Measured properties

composition & method & density [g/cm³] \\
\hline
Mg0.8Fe0.2SiO3 (Pbca, orthorhombic pyroxene, 298 K) & experiment & 3.373 \\
NH4Sm(SO4)2(H2O)4 (298 K) & experiment & 2.67 \\
Li0.508Al0.492 (Fd-3m, B32 (NaTl type)) & experiment & 1.702 \\
Mn (293 K) & experiment & 7.42 \\
BaFe18O27 (W-type hexaferrite) & experiment & 5.31 \\
Lu (hex) & experiment & 9.84 \\
LuCl3 (given as specific gravity) & experiment & 3.98 \\
Lu & experiment & 9.846 \\